formula, source, refractive index
"As2Se3 (amorphous, at 10600 nm, 298 K)", measured, 2.8
"SiO2 (tridymite, single average value)", measured, 1.47
"BiOCl (visible light, approximate average value)", measured, 2.15
"Cu2Al2(AsO4)2(OH)4(H2O) (at 589 nm, luetheite)", measured, 1.773
"Ba2NaNb5O15 (Cmm2, at 457.9 nm, orthorhombic tungsten bronze, middle principal value, 303 K)", measured, 2.4266
"K8CaSi10O25 (at 589 nm, hexagonal, in the basal plane)", measured, 1.548
"SrPd(CN)4(H2O)5 (at 589 nm, greatest principal value)", measured, 1.612
Ba0.25Sr0.75Nb2O6 (along c), measured, 2.298